Experimental results

CuFe2O4 (spinel) | lab-measured | density 5.38 g/cm³